{"formula": "AlBr3", "source": "measured", "formation enthalpy [kcal/mol]": -122}
{"formula": "Nd2O3", "source": "measured", "formation enthalpy [kcal/mol]": -438}
{"formula": "Cd3N2 (Sc2O3 type, 298 K)", "source": "measured", "formation enthalpy [kcal/mol]": 39}
{"formula": "Mg(OH)2 (brucite, 298 K)", "source": "measured", "formation enthalpy [kcal/mol]": -224}
{"formula": "NaCN", "source": "measured", "formation enthalpy [kcal/mol]": -23}
{"formula": "PbO (β (yellow), 298 K)", "source": "measured", "formation enthalpy [kcal/mol]": -52}
{"formula": "Na2S(H2O)5", "source": "measured", "formation enthalpy [kcal/mol]": -454}
{"formula": "V2O3 (298 K)", "source": "measured", "formation enthalpy [kcal/mol]": -296}
{"formula": "MnBr2(H2O)4 (298 K)", "source": "measured", "formation enthalpy [kcal/mol]": -368}
{"formula": "ZrBr4 (298 K)", "source": "measured", "formation enthalpy [kcal/mol]": -192}
{"formula": "Ag2SO4 (II, 298 K)", "source": "measured", "formation enthalpy [kcal/mol]": -170}
{"formula": "CoCO3", "source": "measured", "formation enthalpy [kcal/mol]": -173}
{"formula": "Tl2O", "source": "measured", "formation enthalpy [kcal/mol]": -42}
{"formula": "FeS (298 K)", "source": "measured", "formation enthalpy [kcal/mol]": -22}
{"formula": "CaF2 (298 K)", "source": "measured", "formation enthalpy [kcal/mol]": -293}
{"formula": "FeTe2 (ε, 298 K)", "source": "measured", "formation enthalpy [kcal/mol]": -17}